Experimental results

[experimental] BaAl2Si2O8 (at 589 nm, celsian, natural mineral, 94 mol% celsian, 2.2 wt% Fe2O3, greatest principal value): refractive index = 1.6
[experimental] Be3Al2Si6O18 (P6/mcc, at 589 nm, beryl, natural emerald, Muzo, Colombia, mean, in the basal plane): refractive index = 1.6
[experimental] Ti (polycrystal, at 443 nm): refractive index = 1.7
[experimental] KCl (at 10600 nm): refractive index = 1.5
[experimental] ZnF2 (at 589 nm, along c): refractive index = 1.5
[experimental] Al2SiO4F2 (at 589 nm, topaz, natural, greatest principal value): refractive index = 1.6
[experimental] PbSbO2Cl (at 589 nm, nadorite): refractive index = 2.4
[experimental] FeSiO3 (P21/c, at 589 nm, clinoferrosilite, least principal value): refractive index = 1.8
[experimental] W (film, at 2500 nm, indicative, varies with preparation): refractive index = 1.7
[experimental] Al2O3 (R-3c, at 589 nm, corundum, approximate average for gem material): refractive index = 1.8
[experimental] BaSO4 (at 589 nm, barite, least principal value, 473 K): refractive index = 1.6
[experimental] CdSe (at 2360 nm, along c, 293 K): refractive index = 2.5